composition & method & formation enthalpy [kJ/mol] \\
\hline
GeTe (298.15 K) & experiment & -48.5 \\
Na2SO4 (298 K) & experiment & -1383 \\
ThO2 (cubic, 298 K) & experiment & -1220 \\
Ni0.9Al0.1 (solid alloy from solid Ni and Al, 298 K) & experiment & -15.27 \\
NaH & experiment & -56.5 \\
MnSe (α, weighted average of high-temperature measurements, 298.15 K) & experiment & -174.2 \\
PuBi (298 K) & experiment & -117 \\
Sr(OH)2(H2O)8 (tetragonal) & experiment & -3361 \\
CrCl2 (Pnnm, orthorhombic, 298 K) & experiment & -396.5 \\
Ag2PbGeS4 (saturated solid solution based on the compound, extrapolated from 240-290 C, 298 K) & experiment & -303.6 \\
Ca(H2PO4)2 (298 K) & experiment & -3104.1 \\
UO2 (298 K) & experiment & -1086.5 \\
PrBr3 (298 K) & experiment & -891.4 \\
CaSi2O5(H2O)2 (298 K) & experiment & -3138 \\
U3O8 (298 K) & experiment & -3572 \\
CaAl2SiO6 (298 K) & experiment & -3293 \\
NiH0.5 (298 K) & experiment & -1.4 \\
NaSCN (298.15 K) & experiment & -174.5 \\
Fe2N (298 K) & experiment & -3.766 \\
Cu2Se & experiment & -65.3 \\
CoTe (298 K) & experiment & -37.7 \\
Bi2Se3 (rhombohedral, 298 K) & experiment & -140.2 \\
ThRh (orthorhombic, 298 K) & experiment & -232.6 \\
Ba(ClO4)2 (298 K) & experiment & -809.8 \\
TiBr4 (298 K) & experiment & -649 \\
ZnSO4 (298 K) & experiment & -980.14 \\
Ca7Si12O31(H2O)3 (truscottite, 298 K) & experiment & -16855 \\
NH4Br (solid) & experiment & -271.8 \\
H3PO4 (298 K) & experiment & -1286 \\
K2PdBr4 (298 K) & experiment & -938.1 \\
ZnO (hexagonal, 298 K) & experiment & -350.5 \\
Ca2SiO4 (γ (olivine), 298 K) & experiment & -2315.2 \\